Reported measurements

Task: give the experimental result for Gd3Fe5O12 (Ia-3d, garnet, 20 K).
Answer: saturation magnetisation 0.75 T

Q: What saturation magnetisation has been measured for Fe0.512Ni0.488 (saturation induction, 50 wt% Ni)?
A: 1.6 T.

Task: give the experimental result for Co (0 K).
Answer: saturation magnetisation 1.8 T

Task: give the experimental result for Gd3Fe5O12 (Ia-3d, garnet, near compensation temperature, 298 K).
Answer: saturation magnetisation 0.0006 T

Task: give the experimental result for Sm0.4Y2.6Ga1.2Fe3.8O12 (Ia-3d, film, garnet, LPE epitaxial film on {111} Gd3Ga5O12).
Answer: saturation magnetisation 0.02 T

Q: What saturation magnetisation has been measured for Ca2.5Bi0.5Fe3.75V1.25O12 (garnet)?
A: 0.061 T.

Q: What saturation magnetisation has been measured for Fe2O3 (maghemite)?
A: 0.54 T.

Task: give the experimental result for Fe0.362Co0.638 (65 wt% Co).
Answer: saturation magnetisation 2.2 T

Q: What saturation magnetisation has been measured for Gd0.21(Fe0.77Co0.23)0.79 (amorphous, film, evaporated film, 298 K)?
A: 0.23 T.

Q: What saturation magnetisation has been measured for Fe74Si16Al10 (bcc)?
A: 1.2 T.

Task: give the experimental result for Mn1.4Fe1.6O4 (294 K).
Answer: saturation magnetisation 0.32 T

Task: give the experimental result for Ni (408 K).
Answer: saturation magnetisation 0.56 T